Experimental results

compound	refractive index (experimental)
(Pb3MgNb2O9)0.20667(PbTiO3)0.38 (at 486.1 nm, along c, 298 K)	2.715
CsBr (infrared optical material)	1.67
Zn2Mn4O8(H2O) (at 589 nm, hydrohetaerolite, in the basal plane)	2.26
SiO2 (at 200 nm, α-quartz, in the basal plane)	1.6493